LiNO3(H2O)3 by measurement -> heat of fusion 36 kJ/mol
CsNO3 (cubic) by measurement -> heat of fusion 14 kJ/mol
Cr by measurement -> heat of fusion 20.92 kJ/mol
Lu2O3 by measurement -> heat of fusion 133 kJ/mol
CsNO3 by measurement -> heat of fusion 13.8 kJ/mol
P (white form, inferred from melting point) by measurement -> heat of fusion 0.659 kJ/mol
Au by measurement -> heat of fusion 12.5 kJ/mol
AuCd by measurement -> heat of fusion 17.87 kJ/mol
CaCl2 by measurement -> heat of fusion 28.53 kJ/mol
GeSb2Te4 by measurement -> heat of fusion 142 kJ/mol
NpF6 by measurement -> heat of fusion 17.527 kJ/mol
Kr (solid) by measurement -> heat of fusion 1.51 kJ/mol
Ag2SO4 by measurement -> heat of fusion 17.9 kJ/mol
In (recommended value) by measurement -> heat of fusion 3.271 kJ/mol
AgBr by measurement -> heat of fusion 9.2 kJ/mol
Eu (cI) by measurement -> heat of fusion 9.21 kJ/mol
CoO (Fm-3m, rock-salt (B1)) by measurement -> heat of fusion 40.2 kJ/mol
Ge by measurement -> heat of fusion 34.71 kJ/mol
Zn by measurement -> heat of fusion 7.531 kJ/mol
W (Im-3m, bcc) by measurement -> heat of fusion 52.31 kJ/mol
Na (Im-3m, bcc) by measurement -> heat of fusion 2.55 kJ/mol
S by measurement -> heat of fusion 1.715 kJ/mol
PbCl2 by measurement -> heat of fusion 21.9 kJ/mol
FeO (Fm-3m, wustite, NaCl type) by measurement -> heat of fusion 31.4 kJ/mol